Values from experiment

- UO2 (uraninite, natural mineral, mean value): microindentation hardness (measured) 808 kgf/mm²
- Nb2N (6.6% N, load 50 g): microindentation hardness (measured) 1720 kgf/mm²
- Ni3Si: microindentation hardness (measured) 400 kgf/mm²
- FeSi (fersilicite, average, natural mineral grains): microindentation hardness (measured) 812 kgf/mm²